Laboratory data

## ReSi1.75 (lattice part, 300 K)
Experimental results
thermal conductivity: 5.5 W/(m K)

## Al2O3 (R-3c, corundum, approximate, 293 K)
Experimental results
thermal conductivity: 20 W/(m K)

## BeO (ceramic, density 2.8 g/cm3, approximate, 2073 K)
Experimental results
thermal conductivity: 15 W/(m K)

## Cu0.706Zn0.294 (Fm-3m, α (fcc))
Experimental results
thermal conductivity: 121.5 W/(m K)

## PbTe0.997I0.003 (Fm-3m, rock salt, total, n-type, approximate, 298 K)
Experimental results
thermal conductivity: 3.4 W/(m K)

## K2Bi6.4Sb1.6Se13 (total, not corrected for radiation loss, 298 K)
Experimental results
thermal conductivity: 1.2 W/(m K)

## Fe (Armco, 99.92% pure, 673 K)
Experimental results
thermal conductivity: 48.846 W/(m K)

## Ti (1500 K)
Experimental results
thermal conductivity: 25 W/(m K)

## Fe (600 K)
Experimental results
thermal conductivity: 54.7 W/(m K)

## SiO2 (amorphous, glass, 298 K)
Experimental results
thermal conductivity: 1.39 W/(m K)

## Ca5(PO4)3F (undoped)
Experimental results
thermal conductivity: 2 W/(m K)

## C (Fd-3m, diamond, type IIa, 80 K)
Experimental results
thermal conductivity: 11700 W/(m K)

## V (mean over 0-100 C, 273 to 373 K)
Experimental results
thermal conductivity: 31.6 W/(m K)

## Ti (commercially pure, grade 2, 298 K)
Experimental results
thermal conductivity: 15.57 W/(m K)

## B2O3 (amorphous, 2 K)
Experimental results
thermal conductivity: 0.05 W/(m K)

## Si3N4 (ceramic, typical value)
Experimental results
thermal conductivity: 18 W/(m K)

## GaSb
Experimental results
thermal conductivity: 32 W/(m K)

## La2Zr2O7 (Fd-3m, pyrochlore, approximate)
Experimental results
thermal conductivity: 1.6 W/(m K)

## Be3Al2Si6O18 (beryl, mineral, 83 K)
Experimental results
thermal conductivity: 8.8 W/(m K)

## TiC (ceramic, 98% TiC, 3-10% porosity, 373 K)
Experimental results
thermal conductivity: 33.5 W/(m K)

## Cu0.381Ni0.619 (293 K)
Experimental results
thermal conductivity: 22.097 W/(m K)

## Gd (along c, 150 K)
Experimental results
thermal conductivity: 12 W/(m K)

## Zn (hexagonal)
Experimental results
thermal conductivity: 120 W/(m K)

## H2O (ice, below melting point)
Experimental results
thermal conductivity: 2.2 W/(m K)

## Ag (200 K)
Experimental results
thermal conductivity: 430 W/(m K)

## TiN (film, 298 K)
Experimental results
thermal conductivity: 33.6 W/(m K)

## CaCO3 (R-3c, calcite, along c, 273 K)
Experimental results
thermal conductivity: 5.44 W/(m K)

## V (800 K)
Experimental results
thermal conductivity: 35.7 W/(m K)

## Cr2O3 (310 K)
Experimental results
thermal conductivity: 13.2 W/(m K)

## LiF (isotopically enriched, 50.1% 6Li, 150 K)
Experimental results
thermal conductivity: 37 W/(m K)

## LiB3O5 (direction-dependent)
Experimental results
thermal conductivity: 3.6 W/(m K)

## Al2O3 (ceramic, 99.5% alumina, specific gravity 3.89, 293 K)
Experimental results
thermal conductivity: 35.6 W/(m K)